Laboratory data

composition & method & solid solubility [per cm³] \\
\hline
Si (intrinsic silicon, for Au, 1173 K) & experiment & 3e+15 \\
InAs (co-doped, Zn/S = 1:3, for Zn+S, 1073 K) & experiment & 4.3e+20 \\
Ge (maximum, for Ga) & experiment & 4.9e+20 \\
GaP (maximum, retrograde solubility, for Zn, 1623 K) & experiment & 4.3e+20 \\
Si (maximum, for Sb) & experiment & 6.7e+19 \\
Si (electrically active Pt, from fit to measured diffusion profiles extrapolated to surface, for Pt, 1073 K) & experiment & 2.5e+15 \\
SiC (P63mc, (0001) face, 6H, carbon face, for Ga, 2273 K) & experiment & 5e+18 \\
Ge (for Be, 1073 K) & experiment & 1e+16 \\